Reported measurements

- YAlO3 (perovskite): unit cell (lab-measured) a = 5.18 Å, b = 5.32 Å, c = 7.375 Å
- LiInS2 (annealed, rose-coloured): unit cell (lab-measured) a = 6.896 Å
- KTb2Fe4As4O2 (I4/mmm, 12442): unit cell (lab-measured) a = 3.886 Å, c = 30.621 Å
- Ba7CuFe6F34: unit cell (lab-measured) a = 16.982 Å, b = 11.372 Å, c = 7.663 Å
- C60 (rhombohedral polymerised C60 (Rh-C60)): unit cell (lab-measured) a = 9.19 Å, c = 24.5 Å
- ZrHg (P4/mmm, L1_0): unit cell (lab-measured) a = 4.45 Å, c = 4.17 Å
- HfSi (FeB type): unit cell (lab-measured) a = 6.889 Å, b = 3.772 Å, c = 5.223 Å
- Cu11(VO4)6O2 (fingerite): unit cell (lab-measured) a = 8.158 Å, b = 8.269 Å, c = 8.044 Å
- ZrH1.5 (δ, face-centered cubic, phase range ZrH1.44 to ZrH1.56, 298 K): unit cell (lab-measured) a = 4.78 Å
- Na4MgV10O28(H2O)24 (huemulite): unit cell (lab-measured) a = 11.77 Å, b = 11.838 Å, c = 9.018 Å
- BaMg(CO3)2 (norsethite): unit cell (lab-measured) c = 16.75 Å
- BaF2 (cubic, 300 K): unit cell (lab-measured) a = 6.2 Å
- Sm2S3 (orthorhombic): unit cell (lab-measured) a = 7.382 Å, b = 3.974 Å
- Ga2O3 (β): unit cell (lab-measured) a = 12.21 Å, b = 3.03 Å, c = 5.79 Å
- Pb2SO5 (monoclinic): unit cell (lab-measured) a = 13.75 Å, b = 5.68 Å, c = 7.05 Å
- Nd6CoGe2S14 (hexagonal): unit cell (lab-measured) c = 5.77 Å
- Cs2WOCl5 (Fm-3m, K2PtCl6 type): unit cell (lab-measured) a = 10.24 Å
- LaCuSn (P6/mmm, AlB2 type): unit cell (lab-measured) a = 4.582 Å, c = 4.082 Å
- BN (h-BN, hexagonal): unit cell (lab-measured) a = 2.504 Å
- Fe3Sn2 (monoclinic): unit cell (lab-measured) a = 13.53 Å, b = 5.34 Å, c = 9.2 Å
- K4SnS4(H2O)4 (triclinic): unit cell (lab-measured) a = 7.679 Å, b = 7.785 Å, c = 12.202 Å
- Ga2Sm3 (I4/mcm, Ga2Gd3 type): unit cell (lab-measured) a = 11.713 Å, c = 15.17 Å
- Na4Co5.63Al0.91(AsO4)6 (monoclinic): unit cell (lab-measured) a = 10.744 Å, b = 14.847 Å, c = 6.722 Å
- Sm(OH)2Cl (1s monoclinic): unit cell (lab-measured) a = 6.184 Å